compound & method & unit cell \\
\hline
MgZn3Y (H phase, hexagonal) & experiment & a = 9.18 Å, c = 9.5 Å \\